Values from experiment

Ag (at 0.82-0.98 of melting point, for Pd) by measurement -> activation energy of diffusion 2.5 eV
Fe (fcc, for N) by measurement -> activation energy of diffusion 1.5 eV
Ag (self-diffusion, for Ag) by measurement -> activation energy of diffusion 1.9 eV
Na (Im-3m, bcc, lattice self-diffusion, for Na) by measurement -> activation energy of diffusion 0.36 eV
InAs (for Cd, 873 to 1173 K) by measurement -> activation energy of diffusion 1.2 eV
La1.9Sr0.1NiO4 (tabulated as chemical diffusion, in air, for O) by measurement -> activation energy of diffusion 0.57 eV
CoSi2 (Fm-3m, polycrystal, CaF2 type, Ge tracer used in lieu of Si, for Ge, 973 to 1373 K) by measurement -> activation energy of diffusion 3.2 eV
KI (for Tl) by measurement -> activation energy of diffusion 1.2 eV
Si (for Si, 1128 to 1661 K) by measurement -> activation energy of diffusion 4.8 eV
InAs (for Cu, 513 to 783 K) by measurement -> activation energy of diffusion 0.52 eV